composition & method & bond length [Å] \\
\hline
SiO2 (low quartz, mean Si-O distance, uncorrected for thermal motion, for Si-O, 298 K) & experiment & 1.608 \\
CuWO4 (equatorial Cu-O in elongated CuO6 octahedron, for Cu-O) & experiment & 1.98 \\
Zr2(OH)2(SO4)3(H2O)4 (shortest, to bridging OH, for Zr-O) & experiment & 2.09 \\
BrF5 (solid, basal F of square-pyramidal molecule, for Br-F) & experiment & 1.78 \\
As4S3 (dimorphite, for As-S) & experiment & 2.21 \\
Er3Fe5O12 (Ia-3d, garnet, tetrahedral Fe site, for Fe-O, 673 K) & experiment & 1.868 \\
SeF3Nb2F11 (shortest of three short Se-F bonds in the SeF3 cation, for Se-F) & experiment & 1.63 \\
CoSb2 (CoSb2 type, shorter of alternating metal-metal distances in chains, for Co-Co) & experiment & 3.03 \\
PCl5 (in PCl4+ ion, for P-Cl) & experiment & 1.98 \\
S (Fddd, orthorhombic, average, for S-S, 298 K) & experiment & 2.037 \\
K2Re2Cl8(H2O)2 (for Re-Cl) & experiment & 2.29 \\
Br2Sb3F16 (terminal F, for Sb-F) & experiment & 1.83 \\
FeSi (P213, FeSi type, cP8, shortest of three Fe-Si distances, for Fe-Si) & experiment & 2.29 \\
Ba1.14Mo8O16 (triclinic, Mo(1)-O(1), distorted clusters, for Mo-O) & experiment & 2.082 \\
Cs2B18O28 (P2221, β, mean, external bonds of boroxol ring 1, for B-O, 298 K) & experiment & 1.333 \\
Mn7SbAsO12 (Imma, manganostibite, shortest Sb-O, for Sb-O) & experiment & 1.986 \\
NiAs2 (r, pararammelsbergite, average of six distances, for Ni-As, 298 K) & experiment & 2.38 \\
MgSO4(H2O)4 (water 4, H2, for O-H) & experiment & 0.98 \\
(NH4)4P4O12 (Cmce, P(1)-O(4), bridging oxygen, for P-O) & experiment & 1.613 \\
PdSb (NiAs type, for Pd-Sb) & experiment & 2.73 \\
Rb2Pd(CN)4(H2O) (Pnna, C(2)-N(2), for C-N) & experiment & 1.09 \\
Cu3AsS4 (enargite, Cu(1) site, shortest, for Cu-S) & experiment & 2.3 \\
Fe(OH)2 (mean metal-oxygen distance in coordination shell, for Fe-O) & experiment & 2.11 \\
Tl2Mo9S11 (shortest intracluster distance, for Mo-Mo) & experiment & 2.658 \\